Experimental results

In2O3 (film, optical absorption edge, 298 K) was studied experimentally, and its optical gap equals 3.8 eV.
As measured, Si (amorphous, film, reported values vary widely with film preparation) is found to have an optical gap of 1.6 eV.
As measured, CuInS2 (I-42d, film, chalcopyrite, direct, nanocrystalline, 9.4 nm crystallites, UV-vis Tauc plot) is found to have an optical gap of 1.5 eV.
As measured, CdTe (F-43m, film, zincblende, Te/Cd/Te trilayer annealed at 673 K, traces of Cd and Te, optical absorption) is found to have an optical gap of 1.5 eV.
As measured, WS2 (monolayer, direct, 298 K) is found to have an optical gap of 2.1 eV.
LaCuOS (film, 2.2e+20 carriers per cm³, p-type) was studied experimentally, and its optical gap equals 3.2 eV.
As measured, Ge0.28Se0.60Te0.12 (amorphous) is found to have an optical gap of 1.8 eV.
As measured, ZnO (film, undoped) is found to have an optical gap of 3.3 eV.
Na0.776K0.024Ba0.2Nb0.72Sb0.08Ti0.2O3 (ceramic, direct-gap Tauc plot, UV-visible Tauc plot) was studied experimentally, and its optical gap equals 3.3 eV.
As measured, In2Te3 (near 0 K, absorption) is found to have an optical gap of 1.1 eV.
As40Se45Sb15 (amorphous, film, after 532 nm laser illumination, indirect Tauc, Tauc plot, 298 K) was studied experimentally, and its optical gap equals 1.4 eV.
AlN (direct, extraordinary ray, along c, 300 K) was studied experimentally, and its optical gap equals 5.7 eV.
As measured, ZnO (P63mc, film, wurtzite, direct, doped 2 at.% Ta, sputtered at 150 C, optical absorption) is found to have an optical gap of 3.4 eV.
As measured, BiOBr (powder, indirect, diffuse reflectance Tauc plot) is found to have an optical gap of 2.6 eV.
As measured, As2S3 (amorphous, extrapolated from (alpha*E)^1/2 plot, optical absorption, 298 K) is found to have an optical gap of 2.3 eV.
TiO1.76C0.24 (I41/amd, film, anatase, indirect Tauc plot, porous micro-arc oxidation film, some residual TiC, diffuse reflectance) was studied experimentally, and its optical gap equals 2.8 eV.
As measured, NiO (film, undoped, nominally NiOx, e-beam evaporated, approximate value, Tauc plot) is found to have an optical gap of 3.7 eV.
As measured, Bi6Fe2Ti3O18 (20-50 nm thick, component of BiOBr heterostructure) is found to have an optical gap of 2.5 eV.
As measured, CdTe (film, cubic, direct, 220 nm thermally evaporated film, Tauc plot) is found to have an optical gap of 1.6 eV.
CdS (film, undoped, SILAR-grown) was studied experimentally, and its optical gap equals 2.5 eV.
Cu2O (film, N-doped (Sample 3), Tauc-Lorentz fit, spectroscopic ellipsometry) was studied experimentally, and its optical gap equals 2.2 eV.
TiO2 (amorphous, film, direct Tauc fit, spin-coated, annealed at 450 C, Tauc plot) was studied experimentally, and its optical gap equals 3.7 eV.
La2O3 was studied experimentally, and its optical gap equals 5.4 eV.
As measured, HgGa2S4 (same edge interpreted as direct, 300 K) is found to have an optical gap of 2.8 eV.
SrSnO3 (Cr-doped, chemical precipitation) was studied experimentally, and its optical gap equals 3.8 eV.
PbSe (probably low, optical) was studied experimentally, and its optical gap equals 0.2 eV.
As measured, SbSeBr (E perpendicular to c, in the basal plane) is found to have an optical gap of 1.9 eV.
As measured, (BN)0.968(C2)0.032 (film, hexagonal, excitonic absorption edge, optical absorption Tauc plot) is found to have an optical gap of 5.7 eV.
BN (cubic) was studied experimentally, and its optical gap equals 6.4 eV.
Zn5In2S8 (powder, hexagonal, Kubelka-Munk, exponent 1/2 plot; nanosheet microspheres, diffuse reflectance) was studied experimentally, and its optical gap equals 2.9 eV.
CdS (powder, absorption onset at 520 nm, aqueous dispersion; same for colloids, optical absorption onset) was studied experimentally, and its optical gap equals 2.4 eV.
C (amorphous, film, diamond-like carbon, pulsed laser deposited, YAG laser) was studied experimentally, and its optical gap equals 1.0 eV.